Values from experiment

## ZnO (zincite, white light (3050 K source), relative to pyrite 54.5%, 298 K)
Experimental results
reflectance: 11.2 %

## Au (film, at 650 nm, evaporated)
Experimental results
reflectance: 95.5 %